Measured properties

Task: give the experimental result for ZnSO4(H2O) (298 K).
Answer: standard entropy 139 J/(mol K)

Q: What standard entropy has been measured for B (298 K)?
A: 5.9 J/(mol K).

Q: What standard entropy has been measured for FeTiO3 (ilmenite, 298 K)?
A: 108.9 J/(mol K).

Task: give the experimental result for Bi2Se3 (rhombohedral, 298 K).
Answer: standard entropy 239.7 J/(mol K)

Q: What standard entropy has been measured for MgTe (298.15 K)?
A: 74.48 J/(mol K).

Task: give the experimental result for SiS2 (orthorhombic, 298 K).
Answer: standard entropy 80.3 J/(mol K)

Task: give the experimental result for Cu2O (298 K).
Answer: standard entropy 93.09 J/(mol K)

Q: What standard entropy has been measured for NiSO4 (298 K)?
A: 97.1 J/(mol K).

Task: give the experimental result for Na2SeO4(H2O)10 (298.15 K).
Answer: standard entropy 624 J/(mol K)

Q: What standard entropy has been measured for ThS (cubic, 298 K)?
A: 69.8 J/(mol K).

Task: give the experimental result for NiSiF6(H2O)6 (R-3, 298.15 K).
Answer: standard entropy 415.2 J/(mol K)

Q: What standard entropy has been measured for K2O (cubic)?
A: 94 J/(mol K).

Task: give the experimental result for Fe2SiO4 (Pnma, fayalite, 298 K).
Answer: standard entropy 148 J/(mol K)

Task: give the experimental result for Ca(IO3)2 (298 K).
Answer: standard entropy 230 J/(mol K)

Q: What standard entropy has been measured for NaNH2 (298.15 K)?
A: 76.9 J/(mol K).

Q: What standard entropy has been measured for IrO2 (tetragonal, 298 K)?
A: 51 J/(mol K).